Laboratory data

formula, source, unit cell
"PrCo2B2 (I4/mmm, 298 K)", measured, a = 3.6 Å
CsB(CN)4 (tetragonal), measured, "a = 7.3 Å, c = 15.34 Å"
KTaO3 (cubic), measured, a = 3.99 Å
"FePt (P4/mmm, CuAu type (L1_0), primitive tetragonal cell, c/a = 1.369)", measured, "a = 2.72 Å, c = 3.72 Å"
"Te (hexagonal (A8), 293 K)", measured, "a = 4.46 Å, c = 5.93 Å"
CuHg (Cu5Zn8 type), measured, a = 9.41 Å
"Al(OH)3 (gibbsite, 298 K)", measured, "a = 9.72 Å, b = 5.07 Å, c = 8.64 Å"
"TiAl (P4/mmm, face-centred tetragonal setting, doubled cell)", measured, a = 4 Å
"NiAl (Pm-3m, B2, kappa-iii precipitate in cast nickel-aluminium bronze)", measured, a = 2.88 Å
"PrRu4Sb12 (Im-3, filled skutterudite)", measured, a = 9.26 Å
"Mn(OH)2 (P-3m1, pyrochroite)", measured, a = 3.34 Å
In2.8Pb4Bi3.2Se13 (orthorhombic), measured, "a = 22.07 Å, b = 27.42 Å, c = 4.13 Å"
Nd2SiO5 (RE2[SiO4]O structure type A), measured, "a = 9.25 Å, b = 7.26 Å, c = 6.89 Å"
"PbAl12O19 (P63/mmc, magnetoplumbite, along a)", measured, a = 5.56 Å
"CuInS2 (I-42d, film, chalcopyrite, electrodeposited, annealed, In2O3 also present)", measured, "a = 5.53 Å, c = 11.11 Å"
"Mn2B (orthorhombic, FeCrB type)", measured, "a = 14.54 Å, b = 7.29 Å, c = 4.21 Å"
"YBa2Cu3O7 (film, orthorhombic, epitaxial PLD film on SrTiO3)", measured, "a = 3.84 Å, b = 3.88 Å, c = 11.69 Å"
Pd4Se (P-421c), measured, c = 5.64 Å
Am (dhcp), measured, "a = 3.47 Å, c = 11.24 Å"
CaCO3(H2O)6 (ikaite), measured, "a = 8.79 Å, b = 8.31 Å, c = 11.02 Å"
"TiO (powder, cubic, quenched from 1000 C, vacancy-containing, 298 K)", measured, a = 4.18 Å
"GdFe6Sn6 (P6/mmm, YCo6Ge6 type)", measured, "a = 5.41 Å, c = 4.45 Å"
"Pu6Co (I4/mcm, U6Mn type)", measured, "a = 10.46 Å, c = 5.33 Å"
Tl2LiBi(NO2)6 (J2_1 or related), measured, a = 10.66 Å